Values from experiment

According to lab measurements, CaKP3O9 (P-6c2, benitoite type) has a unit cell of a = 6.795 Å, c = 10.336 Å.
According to lab measurements, YMnO3 (hexagonal, 298 K) has a unit cell of a = 6.135 Å, c = 11.414 Å.